Experimental results

CO2 (solid, 195 K) | measured | thermal conductivity 0.31 W/(m K)
Mg (293 K) | measured | thermal conductivity 152 W/(m K)
Pt (293 K) | measured | thermal conductivity 73 W/(m K)
S (α, 300 K) | measured | thermal conductivity 0.269 W/(m K)
W (bcc, 323 K) | measured | thermal conductivity 178 W/(m K)
H2O (ice, 223 K) | measured | thermal conductivity 2.8 W/(m K)
SiO2 (amorphous, fused silica, 673 K) | measured | thermal conductivity 1.8 W/(m K)
Al (film, through-thickness, 101.5 nm film, converted from measured diffusivity with bulk heat capacity, 298 K) | measured | thermal conductivity 226 W/(m K)
Ti (polycrystal, commercial-purity titanium) | measured | thermal conductivity 20 W/(m K)
BN (h-BN, bilayer, uncertainty 242, in the basal plane, 298 K) | measured | thermal conductivity 646 W/(m K)
Cu26.3Nb2Sn5.7S32 (polycrystal, colusite, ordered with interstitial Cu, lattice part, sintered at 973 K, slight sulfur loss, approximate, 670 K) | measured | thermal conductivity 0.47 W/(m K)
Nd2Zr2O7 (ceramic, pyrochlore, approximate value, 673 K) | measured | thermal conductivity 1.37 W/(m K)